By experiment, one obtains for In0.15Ga0.85As (film, pseudomorphic strained InGaAs layer on GaAs substrate, with Al0.15Ga0.85As, Al0.15Ga0.85As's edge is higher) a size of the conduction band offset of 0.3 eV.
By experiment, one obtains for Ge (with Lu2O3, Lu2O3's edge is higher) a size of the conduction band offset of 2.1 eV.
By experiment, one obtains for Si (thermally grown amorphous SiO2 on crystalline Si, with SiO2, SiO2's edge is higher) a size of the conduction band offset of 3.3 eV.
Measurements on SiO2 (amorphous, film, with Si) yield a size of the conduction band offset of 3.2 eV.
By experiment, one obtains for SiO2 (amorphous, film, with Si, SiO2's edge is higher) a size of the conduction band offset of 3.1 eV.
Measurements on Ge ((100) face, with GaAs, GaAs's edge is higher) yield a size of the conduction band offset of 0.5 eV.
By experiment, one obtains for AlSb (superlattice, with GaSb) a size of the conduction band offset of 0.5 eV.
Measurements on AlN (with GaN, along [0001]) yield a size of the conduction band offset of 1.5 eV.
Measurements on SiC (P63mc, 4H, with SiO2, SiO2's edge is higher) yield a size of the conduction band offset of 2.7 eV.
Measurements on Lu2O3 (film, ALD oxide, with GaAs, Lu2O3's edge is higher) yield a size of the conduction band offset of 2.1 eV.
By experiment, one obtains for InP (with In0.53Ga0.47As, InP's edge is higher) a size of the conduction band offset of 0.25 eV.
By experiment, one obtains for SiO2 (amorphous, film, with GaN) a size of the conduction band offset of 3.6 eV.
Measurements on MoSe2 (between bilayer and monolayer of the same compound, lateral homojunction, with MoSe2) yield a size of the conduction band offset of 0.08 eV.
Measurements on Al0.48In0.52As (with InP, Al0.48In0.52As's edge is higher, 300 K) yield a size of the conduction band offset of 0.3 eV.
Measurements on Cd2SnO4 (film, derived from measured valence offset and band gaps, with ZnS, ZnS's edge is higher, 298 K) yield a size of the conduction band offset of 2.38 eV.
By experiment, one obtains for Si (thermal oxide gate barrier, no image-force lowering, with SiO2, SiO2's edge is higher) a size of the conduction band offset of 3.1 eV.